{"formula": "BeO (ceramic, α, 99.5% pure, density 2.90 g/cm3, 1073 K)", "source": "experimental", "thermal conductivity [W/(m K)]": 29}
{"formula": "SiC (ceramic, α, sintered, 473 K)", "source": "experimental", "thermal conductivity [W/(m K)]": 67}
{"formula": "SiC (ceramic, pressureless sintered, 298 K)", "source": "experimental", "thermal conductivity [W/(m K)]": 84}
{"formula": "Zr2O(PO4)2 (ceramic, β, about 96% dense, 298 K)", "source": "experimental", "thermal conductivity [W/(m K)]": 4}